Reported measurements

Experiments find that GaP (acceptor, main iron level, for Fe, 300 K) has a defect level above the valence band of 0.7 eV.

Experiments find that GaN (H1 hole trap, MOCVD-grown, attributed to C-containing defect (CN-ON complex or isolated CN), for C) has a defect level above the valence band of 0.86 eV.

Experiments find that Si (donor, for boron interstitial-carbon substitutional complex (BiCs)) has a defect level above the valence band of 0.26 eV.

Experiments find that GaN (P63mc, acceptor, one of several Zn levels, for Zn) has a defect level above the valence band of 1.02 eV.

Experiments find that C (diamond, donor, for N A centre (aggregated nitrogen)) has a defect level above the valence band of 1.4 eV.

Experiment gives Si (acceptor (-/0), interstitial, for Mn) a defect level above the valence band of 1.06 eV.

Experiment gives Ge (acceptor, singly ionized level (Cu-), for Cu) a defect level above the valence band of 0.044 eV.

Experiments find that Si (donor, charge transition +/0, for divacancy) has a defect level above the valence band of 0.2 eV.

Experiments find that Ge (acceptor, second ionization level (E2), for Fe) has a defect level above the valence band of 0.47 eV.

Experiment gives GaAs (deep double donor, level of the positively charged state, for As antisite (EL2)) a defect level above the valence band of 0.54 eV.

Experiment gives GaAs (first acceptor, substitutional, for Ni) a defect level above the valence band of 0.2 eV.

Experiments find that ZnS (donor (0/+), substitutional on cation site, for V) has a defect level above the valence band of 2.11 eV.